Laboratory data

Task: give the experimental result for Ni (dilute solute, for Al).
Answer: activation energy of diffusion 2.7753 eV

Task: give the experimental result for Ge (bulk diffusion, for Te, 1023 to 1173 K).
Answer: activation energy of diffusion 2.43 eV

Q: What activation energy of diffusion has been measured for KBr (high-temperature range, up to 973 K, for Br)?
A: 2.61 eV.

Task: give the experimental result for Nb0.5Ti0.5C (equimolar NbC-TiC solid solution, for Nb).
Answer: activation energy of diffusion 5.2037 eV

Q: What activation energy of diffusion has been measured for Si (intrinsic, substitutional dopant, for B)?
A: 3.7 eV.

Q: What activation energy of diffusion has been measured for Mg2SiO4 (olivine, M1 site, for Mg, 1573 to 1673 K)?
A: 4.6 eV.

Q: What activation energy of diffusion has been measured for Si (interstitial Ni, for Ni, 938 to 1158 K)?
A: 0.15 eV.

Task: give the experimental result for TiCuH1.4 (amorphous, for H, 208 to 357 K).
Answer: activation energy of diffusion 0.185 eV

Q: What activation energy of diffusion has been measured for Zn (P63/mmc, hcp, for Zn, in the basal plane, 573 to 692 K)?
A: 1.09 eV.

Task: give the experimental result for Fe (γ (austenite), for C).
Answer: activation energy of diffusion 1.4312 eV

Q: What activation energy of diffusion has been measured for Si (intrinsic coefficient, during oxidizing anneal, for B, 1273 to 1473 K)?
A: 3.02 eV.

Task: give the experimental result for Ge (for Si, 823 to 1173 K).
Answer: activation energy of diffusion 3.32 eV